Reported measurements

IrMn3 (cubic) | experimental | magnetic order antiferromagnetic
Ba2NiReO6 (Fm-3m) | experimental | magnetic order ferrimagnetic